{"formula": "TbO1.71 (298 K)", "source": "measured", "formation enthalpy [kcal/mol]": -228}
{"formula": "B4C (298 K)", "source": "measured", "formation enthalpy [kcal/mol]": -19}
{"formula": "Ce2O2S (298 K)", "source": "measured", "formation enthalpy [kcal/mol]": -430}
{"formula": "Cu2O", "source": "measured", "formation enthalpy [kcal/mol]": -41}
{"formula": "KHF2", "source": "measured", "formation enthalpy [kcal/mol]": -219}
{"formula": "HgBr2 (298 K)", "source": "measured", "formation enthalpy [kcal/mol]": -41}
{"formula": "PtBr4 (298 K)", "source": "measured", "formation enthalpy [kcal/mol]": -41}
{"formula": "HgCd", "source": "measured", "formation enthalpy [kcal/mol]": -2}
{"formula": "Al2O3", "source": "measured", "formation enthalpy [kcal/mol]": -402}
{"formula": "CaAl2O4 (amorphous, glass, 298 K)", "source": "measured", "formation enthalpy [kcal/mol]": -545}
{"formula": "LiBr (relative to gaseous bromine, 298 K)", "source": "measured", "formation enthalpy [kcal/mol]": -87}
{"formula": "CaSO4 (298 K)", "source": "measured", "formation enthalpy [kcal/mol]": -340}
{"formula": "CrCl2(H2O)4 (298 K)", "source": "measured", "formation enthalpy [kcal/mol]": -384}
{"formula": "CdF2", "source": "measured", "formation enthalpy [kcal/mol]": -172}
{"formula": "MnS (red, 298 K)", "source": "measured", "formation enthalpy [kcal/mol]": -48}
{"formula": "Th3N4 (298 K)", "source": "measured", "formation enthalpy [kcal/mol]": -310}
{"formula": "Gd2(SO4)3(H2O)8 (298 K)", "source": "measured", "formation enthalpy [kcal/mol]": -1520}
{"formula": "CsF (298 K)", "source": "measured", "formation enthalpy [kcal/mol]": -132}
{"formula": "FeS (α, 298 K)", "source": "measured", "formation enthalpy [kcal/mol]": -24}
{"formula": "TiC (Fm-3m, B1, 298 K)", "source": "measured", "formation enthalpy [kcal/mol]": -44}
{"formula": "HfCl4 (298 K)", "source": "measured", "formation enthalpy [kcal/mol]": -237}
{"formula": "K2S4 (298 K)", "source": "measured", "formation enthalpy [kcal/mol]": -113}
{"formula": "Na2S2 (298 K)", "source": "measured", "formation enthalpy [kcal/mol]": -95}
{"formula": "ZnWO4 (298 K)", "source": "measured", "formation enthalpy [kcal/mol]": -293}
{"formula": "Zn(OH)2 (I (stable), 298 K)", "source": "measured", "formation enthalpy [kcal/mol]": -154}
{"formula": "NaI (298 K)", "source": "measured", "formation enthalpy [kcal/mol]": -68}
{"formula": "CrS (298 K)", "source": "measured", "formation enthalpy [kcal/mol]": -37}
{"formula": "CoF2 (298 K)", "source": "measured", "formation enthalpy [kcal/mol]": -159}
{"formula": "UO3(H2O) (ε, 298 K)", "source": "measured", "formation enthalpy [kcal/mol]": -367}
{"formula": "BaPtCl6 (298 K)", "source": "measured", "formation enthalpy [kcal/mol]": -285}
{"formula": "NH4CNS (thiocyanate, 298 K)", "source": "measured", "formation enthalpy [kcal/mol]": -19}
{"formula": "Li2SiF6 (298 K)", "source": "measured", "formation enthalpy [kcal/mol]": -688}